According to lab measurements, AlAs0.08Sb0.92 (film, 1.7e+17 carriers per cm³, n-type, Te-doped, MBE, Hall, 300 K) has an electron mobility of 445 cm²/(V s). In the laboratory, ZnO (film, 1.6e+20 carriers per cm³, In-doped, 2 at%, on i-ZnO layer) shows an electron mobility of 11.9 cm²/(V s). In the laboratory, GaAs (film, 4.1e+18 carriers per cm³, n-type, Se-doped, as grown, Hall, 300 K) shows an electron mobility of 1870 cm²/(V s). According to lab measurements, Ga2O3 (film, 1.8e+17 carriers per cm³, β, n-type, Si-doped homoepitaxial (001) layer, 298 K) has an electron mobility of 111 cm²/(V s). In the laboratory, InP (low field, intrinsic or lightly doped, 300 K) shows an electron mobility of 5400 cm²/(V s). In the laboratory, InN (F-43m, film, 3.8e+19 carriers per cm³, zincblende, optical mobility from plasmon broadening, using calculated effective mass) shows an electron mobility of 580 cm²/(V s). According to lab measurements, C (film, diamond, n-type, heavily P-doped 3e19 cm-3, maximum value, Hall, 500 K) has an electron mobility of 25 cm²/(V s). In the laboratory, YN (film, 7.7e+19 carriers per cm³, Hall, 298 K) shows an electron mobility of 10.4 cm²/(V s). According to lab measurements, GaSb (highest experimental value, Hall, 300 K) has an electron mobility of 6000 cm²/(V s). According to lab measurements, Al0.04In0.96N (film, 2e+20 carriers per cm³, RF reactive magnetron sputtered near 300 °C) has an electron mobility of 35 cm²/(V s). In the laboratory, Si (lattice mobility) shows an electron mobility of 1500 cm²/(V s). In the laboratory, SiC (P63mc, 1e+16 carriers per cm³, 4H, n-type, donor doping 1e16 cm-3, along c, 300 K) shows an electron mobility of 800 cm²/(V s).